Values from experiment

Q: What ordered moment has been measured for CoS2 (Pa-3, pyrite type, for Co)?
A: 0.9 μB.

Task: give the experimental result for Mn2.85Ga1.15 (I4/mmm, DO22, Mn II site, antiparallel to Mn I, for Mn).
Answer: ordered moment 1.6 μB

Q: What ordered moment has been measured for Y2Fe13.72Si0.28B (P42/mnm, 8j1 site, for Fe, 8 K)?
A: 2.7 μB.

Task: give the experimental result for CoO (for Co).
Answer: ordered moment 3.38 μB

Q: What ordered moment has been measured for PrBa2Cu3O7 (low temperature, for Pr, along c)?
A: 0.74 μB.

Q: What ordered moment has been measured for DyOOH (P21/m, monoclinic, for Dy, 4.2 K)?
A: 9.4 μB.

Q: What ordered moment has been measured for MnGeO3 (Pbca, orthorhombic, Mn I site, for Mn, 1.1 K)?
A: 4.37 μB.

Task: give the experimental result for DyMn2Ge2 (below 34 K, collinear low-temperature phase, for Mn, along c).
Answer: ordered moment 2 μB

Task: give the experimental result for USbSe (P4/nmm, ZrSiS type, for U).
Answer: ordered moment 1.5 μB

Task: give the experimental result for MnS (α, low temperature, for Mn).
Answer: ordered moment 5 μB

Q: What ordered moment has been measured for Dy3Al5O12 (garnet, extrapolated to 0 K, for Dy)?
A: 9.5 μB.

Q: What ordered moment has been measured for Ca2CuO3 (approximate value, for Cu)?
A: 0.1 μB.